| Crystal | Eg (eV) |
|---|---|
| Ta₃Rh | 0 |
| Tl₃TaS₄ | 2.6 |